compound, source, melting point [°C]
KZrF5 (γ), experimental, 455
Sc2S3 (in absence of air), experimental, 1775
"H2 (solid, para-hydrogen)", experimental, -259.1
K2Ca2(SO4)3 (incongruent), experimental, 1010.6